composition	Debye temperature (experimental) [K]
Rb8Na16Ge136 (type-II clathrate, diffraction)	220
Zn (extrapolated to 0 K, calorimetric, 0 K)	302
CdSnAs2 (calorimetric, 290 K)	195
Be (mostly from low-temperature calorimetry)	1440
Mg1.6Fe0.4SiO4 (α (olivine), mean from high-temperature heat capacity, 350-700 K, calorimetric, 350 to 700 K)	885
Cr (from specific heat at very low temperatures, calorimetric)	585
Th (Fm-3m, α, A1)	165
Au (from electrical resistivity, resistivity)	175